Reported measurements

Experiment gives CuSO4(H2O)5 (chalcanthite) a density of 2.286 g/cm³. Experiment gives K2PtBr6 (Fm-3m) a density of 4.66 g/cm³. Experiment gives MgSO4(H2O)7 (epsomite) a density of 1.679 g/cm³. Experiments find that ZrO2 (baddeleyite) has a density of 5.69 g/cm³. Experiment gives Co3(AsO4)2(H2O)8 (erythrite, synthetic crystals, specific gravity) a density of 3.178 g/cm³. Experiments find that BaSnO3 has a density of 7.238 g/cm³. Experiment gives SiO2 (β-cristobalite, 678 K) a density of 2.194 g/cm³. Experiments find that PuC0.85 (Fm-3m, NaCl type) has a density of 13.42 g/cm³. Experiment gives Cu3(CO3)2(OH)2 (azurite, natural mineral, given as specific gravity) a density of 3.77 g/cm³. Experiment gives Pb4MnFe(VO4)4(H2O)2 (P21/m, brackebuschite) a density of 6.05 g/cm³. Experiment gives AlB12 a density of 2.54 g/cm³. Experiment gives NaAl3(PO4)2(OH)4 (brazilianite, monoclinic, calculated from X-ray cell) a density of 2.989 g/cm³. Experiment gives PbFe6(SO4)4(OH)12 (plumbojarosite) a density of 3.65 g/cm³. Experiment gives Hf2Be21 a density of 4.26 g/cm³. Experiments find that Pr3I(SiS4)2 (monoclinic, calculated from X-ray cell) has a density of 4.326 g/cm³. Experiments find that Fe3(PO4)2(H2O)8 (vivianite, mineral, given as specific gravity) has a density of 2.7 g/cm³.